## Na4Fe2(OH)2(SO4)4(H2O)3 (metasideronatrite)
Experimental results
density: 2.46 g/cm³

## Ni(ClO3)2(H2O)6 (cubic)
Experimental results
density: 2.07 g/cm³

## Mg14Si5O24 (Pbam, anhydrous B, from X-ray cell)
Experimental results
density: 3.435 g/cm³

## Pu5Ru3 (I4/mcm, W5Si3 type)
Experimental results
density: 14.8 g/cm³

## Rh4Si5 (monoclinic)
Experimental results
density: 7.26 g/cm³

## Bi2Te3 (R-3m, rhombohedral)
Experimental results
density: 7.65 g/cm³

## InN (298 K)
Experimental results
density: 6.89 g/cm³

## Sn2P2S6 (monoclinic, first modification)
Experimental results
density: 3.55 g/cm³

## NaCaAlF6(H2O) (pachnolite, calculated from X-ray cell)
Experimental results
density: 2.97 g/cm³

## Ti (unalloyed titanium)
Experimental results
density: 4.5 g/cm³

## CuDy3SiS7 (hexagonal, calculated from X-ray cell)
Experimental results
density: 5.591 g/cm³

## BeSO4(H2O)4 (tetragonal, 283.65 K)
Experimental results
density: 1.713 g/cm³

## Nd2(SO4)3(H2O)8 (C2/c)
Experimental results
density: 2.85 g/cm³

## Fe4.84Ge1.96Te2 (trigonal, calculated from X-ray cell)
Experimental results
density: 7.413 g/cm³

## Gd4GaSbS9 (orthorhombic, X-ray density)
Experimental results
density: 5.54 g/cm³

## Pb4(Al3Cu)(Si4O12)(Si0.5S0.5O4)(OH)7Cl(H2O)3 (bobmeyerite, calculated from X-ray cell)
Experimental results
density: 4.381 g/cm³

## La(PO3)3 (amorphous, melt-quenched glass)
Experimental results
density: 3.26 g/cm³

## ThO2 (ceramic, 0 to 5% porosity)
Experimental results
density: 10 g/cm³

## CoSiF6(H2O)6
Experimental results
density: 2.11 g/cm³

## BaCa(CO3)2 (barytocalcite)
Experimental results
density: 3.7 g/cm³

## NiPtCl6(H2O)6 (trigonal)
Experimental results
density: 2.798 g/cm³

## Al(PO3)3 (monoclinic, X-ray density)
Experimental results
density: 2.96 g/cm³

## NaFe3Al6Si6B3O30F (buergerite)
Experimental results
density: 3.31 g/cm³

## As2Se3 (amorphous, bulk glass)
Experimental results
density: 4.62 g/cm³

## FeO(OH) (orthorhombic)
Experimental results
density: 4.28 g/cm³

## Tl2SnTe3 (orthorhombic, calculated from lattice parameters)
Experimental results
density: 7.6 g/cm³

## BaTeO4(H2O)3 (293 K)
Experimental results
density: 4.2 g/cm³

## (NH4)2SiF6 (Fm-3m, cryptohalite, calculated from lattice constant)
Experimental results
density: 2.029 g/cm³

## Zn (listed as specific gravity)
Experimental results
density: 7.14 g/cm³

## CdSO4(H2O)2.67 (monoclinic, 298 K)
Experimental results
density: 3.09 g/cm³

## NH4N3 (solid, orthorhombic crystals, 298 K)
Experimental results
density: 1.346 g/cm³

## PbAl3(AsO4)2(OH)5(H2O) (philipsbornite)
Experimental results
density: 4.35 g/cm³